Experimental results

Researchers measured LiNiO2 and found that its density is 4.8 g/cm³. When Gd6Ga3.33Se14 (hexagonal Ce6Al3.33S14 type) is measured, the density is 6.81 g/cm³. Researchers measured ZrB (fcc) and found that its density is 6.5 g/cm³. When Cu (commercial purity) is measured, the density is 8.91 g/cm³. When K2Na6Be4Si14O36(H2O)9 (lovdarite, measured specific gravity) is measured, the density is 2.33 g/cm³. When Ca (printed as specific gravity) is measured, the density is 1.6 g/cm³. When Cu (oxygen-free high-conductivity copper, 99.99+%, 298 K) is measured, the density is 8.94 g/cm³. Researchers measured Mg(OH)2 (293 K) and found that its density is 2.4 g/cm³. Researchers measured Ca1.5Nd0.5MnO4 (orthorhombic) and found that its density is 4.87 g/cm³. When KClO3 (P21/m, monoclinic) is measured, the density is 2.338 g/cm³. When SiO2 (amorphous, transparent fused silica) is measured, the density is 2.2 g/cm³. Researchers measured NH4HSO3 (orthorhombic, 285 K) and found that its density is 2.03 g/cm³. When YbB66 (cubic, theoretical (X-ray) density) is measured, the density is 2.75 g/cm³. When MnCO3 (rhodochrosite) is measured, the density is 3.5 g/cm³. When Fe6Ge6Li (P6/mmm, hexagonal, directly measured, not X-ray density) is measured, the density is 7.21 g/cm³. When In(OH)3 (dzhalindite, given as specific gravity) is measured, the density is 4.37 g/cm³. When K2Zn5Fe4(SO4)12(H2O)18 (Fd-3c, zincovoltaite) is measured, the density is 2.767 g/cm³. Researchers measured NaBeSi3O7(OH) (eudidymite) and found that its density is 2.553 g/cm³. When MgI2(H2O)6 (monoclinic) is measured, the density is 2.35 g/cm³. Researchers measured WSe2 (P63/mmc, 2H) and found that its density is 9.4 g/cm³. Researchers measured ZnSiF6(H2O)6 (hexagonal) and found that its density is 2.104 g/cm³. When Pb (specific gravity relative to water) is measured, the density is 11.3 g/cm³. When ThPO4(H2O) (P6222, grayite, calculated from X-ray cell) is measured, the density is 6.41 g/cm³. Researchers measured Cu3AsS4 (orthorhombic, experimental) and found that its density is 4.37 g/cm³.